composition	work function (experimental) [eV]
Te (A8)	4.8
B (R-3m, β-B)	4.8
Tl (P63/mmc, hcp)	3.8
Pd (Fm-3m, fcc)	5